Values from experiment

composition & method & electron mobility [cm²/(V s)] \\
\hline
Ge (impurity concentration 1e18 cm-3, 300 K) & experiment & 1800 \\
SiC (lightly doped, 300 K) & experiment & 400 \\
GaAs (impurity concentration 1e14 cm-3, 300 K) & experiment & 7000 \\
Ga0.47In0.53As (film, 2e+14 carriers per cm³, nominally undoped n-type MOCVD epilayer on InP, nearly lattice-matched, Hall, 300 K) & experiment & 13000 \\
InP (film, 3.2e+14 carriers per cm³, undoped MOVPE epilayer, 300 K) & experiment & 5000 \\
CdS (9e+16 carriers per cm³, n-type, Ga-doped, Hall, 298 K) & experiment & 295 \\
InAs (film, average of epitaxial layers 75-100 um thick on undoped (100) InAs, Hall, 300 K) & experiment & 30000 \\
ZnO (film, hexagonal, undoped, n-type, spray-pyrolysed polycrystalline film, Hall, 298 K) & experiment & 28.87 \\
Hg0.786Cd0.214Te (9.7e+13 carriers per cm³, n-type sample, bulk electrons separated from interface electrons, Hall, 100 K) & experiment & 120000 \\
GaN (film, 1.4e+17 carriers per cm³, isoelectronic In-doped, n-type, TMIn flow 14 umol/min, on sapphire, Hall) & experiment & 547 \\
GaSb (F-43m, zincblende, highest reported value, Hall, 300 K) & experiment & 4000 \\
PbTe (n-type doped, literature value, 298 K) & experiment & 1400 \\